Experimental results

In the laboratory, Cs (enthalpy of atomisation at 298 K, not 0 K, 298 K) shows a cohesive energy of 78.2 kJ/mol.

In the laboratory, Tl (heat of sublimation) shows a cohesive energy of 179.1 kJ/mol.

According to lab measurements, Ca (standard enthalpy of atomization, 298 K) has a cohesive energy of 178.2 kJ/mol.

According to lab measurements, SiC has a cohesive energy of 1190 kJ/mol.

According to lab measurements, K (enthalpy of atomisation at 25 C, 298 K) has a cohesive energy of 90 kJ/mol.

According to lab measurements, Kr (solid, sublimation enthalpy) has a cohesive energy of 10.68 kJ/mol.

According to lab measurements, Y (enthalpy of atomisation at 298 K, 298 K) has a cohesive energy of 431 kJ/mol.

In the laboratory, MnS shows a cohesive energy of 773 kJ/mol.

In the laboratory, Te (trigonal, standard enthalpy of atomisation) shows a cohesive energy of 194.6 kJ/mol.

In the laboratory, CuS (atomisation enthalpy at 298 K, 298.15 K) shows a cohesive energy of 670.2 kJ/mol.

In the laboratory, Ag (sublimation energy to atomic gas) shows a cohesive energy of 277 kJ/mol.

In the laboratory, Re (P63/mmc, hcp, sublimation enthalpy at 298 K, 298 K) shows a cohesive energy of 769.9 kJ/mol.

In the laboratory, NaI shows a cohesive energy of 518 kJ/mol.

According to lab measurements, Tb (enthalpy of atomisation at 298 K, 298 K) has a cohesive energy of 364 kJ/mol.

In the laboratory, Na (standard sublimation enthalpy) shows a cohesive energy of 109 kJ/mol.

In the laboratory, W (sublimation enthalpy) shows a cohesive energy of 851 kJ/mol.

According to lab measurements, Fe(OH)3 (298 K) has a cohesive energy of 2639.8 kJ/mol.

In the laboratory, Sn (enthalpy of atomisation at 298 K, 298 K) shows a cohesive energy of 301.2 kJ/mol.

According to lab measurements, Sb (atomisation enthalpy at 298 K, 298 K) has a cohesive energy of 262.3 kJ/mol.

According to lab measurements, Ta (bcc, atomisation enthalpy at 298 K, 298 K) has a cohesive energy of 781.6 kJ/mol.

According to lab measurements, As (0 K) has a cohesive energy of 302 kJ/mol.

In the laboratory, Ca (enthalpy of atomization to monatomic gas at 298 K, 298 K) shows a cohesive energy of 177.8 kJ/mol.

In the laboratory, Pr (standard enthalpy of atomisation from the element's standard state, not 0 K energy) shows a cohesive energy of 356 kJ/mol.

According to lab measurements, Cs (sublimation enthalpy to atoms) has a cohesive energy of 78 kJ/mol.

In the laboratory, Y (atomisation enthalpy at 298 K, 298 K) shows a cohesive energy of 424.7 kJ/mol.

In the laboratory, Na (standard enthalpy of sublimation (atomization)) shows a cohesive energy of 107.3 kJ/mol.

According to lab measurements, Ba (enthalpy of atomization to monatomic gas at 298 K, 298 K) has a cohesive energy of 179.1 kJ/mol.

According to lab measurements, Mo (atomisation enthalpy at 298 K, 298 K) has a cohesive energy of 658.1 kJ/mol.

In the laboratory, Se (atomisation enthalpy at 298 K, 298 K) shows a cohesive energy of 227.2 kJ/mol.

According to lab measurements, Ir (Fm-3m, fcc, atomisation enthalpy at 298 K, 298 K) has a cohesive energy of 665.3 kJ/mol.

In the laboratory, Sc (enthalpy of atomisation at 298.15 K, 298.15 K) shows a cohesive energy of 377.8 kJ/mol.

According to lab measurements, Cr (Im-3m, bcc) has a cohesive energy of 395 kJ/mol.